Pd2Si is metallic, so its band gap is 0 eV. For K3Ta3Si2O13, $E_g$ = 4.1 eV.